Laboratory data

## MoS2 (atomically thin van der Waals heterostructure, with WSe2)
Measured results
size of the valence band offset: 0.83 eV